Measured properties

According to lab measurements, AgInTe2 (I-42d, chalcopyrite) has a unit cell of a = 6.43 Å, c = 12.59 Å.
In the laboratory, Zr0.2Ti0.8Fe1.8Al0.2 (P63/mmc, C14 Laves) shows a unit cell of a = 4.85 Å, c = 7.91 Å.
According to lab measurements, RbScO2 (P63/mmc, β) has a unit cell of a = 3.25 Å, c = 12.79 Å.
In the laboratory, Cr2GaN (MAX phase) shows a unit cell of a = 2.87 Å, c = 12.77 Å.
According to lab measurements, CaCr2O4 (β) has a unit cell of a = 9.07 Å, b = 10.61 Å, c = 2.99 Å.
In the laboratory, YPO4 (I41/amd, xenotime, zircon type) shows a unit cell of a = 6.88 Å, c = 5.98 Å.
In the laboratory, K2Sn2S8 (monoclinic) shows a unit cell of a = 9.58 Å, b = 10.004 Å, c = 14.131 Å.
In the laboratory, Ti2.67S4 (P63mc, 4H) shows a unit cell of c = 11.444 Å.
In the laboratory, NiSeTe (P-3m1, kitkaite) shows a unit cell of a = 3.716 Å, c = 5.126 Å.
According to lab measurements, Dy (α, hP2, 298 K) has a unit cell of a = 3.591 Å, c = 5.65 Å.
In the laboratory, EuBa2Cu3O7 (nominal O7) shows a unit cell of a = 3.869 Å.
In the laboratory, SiO2 (P3221, α-quartz, room temperature or extrapolated to static limit) shows a unit cell of a = 4.92 Å, c = 5.4 Å.
In the laboratory, UCu2Si2 (I4/mmm, ThCr2Si2 type) shows a unit cell of a = 3.984 Å, c = 9.946 Å.
In the laboratory, NiP2 (NiP2 type, monoclinic) shows a unit cell of a = 6.369 Å.
In the laboratory, CaHfO3 (orthorhombic) shows a unit cell of b = 7.94 Å, c = 5.73 Å.
According to lab measurements, BaCN2 (orthorhombic, Pn21a or Pnma) has a unit cell of a = 8.596 Å, b = 10.188 Å, c = 12.971 Å.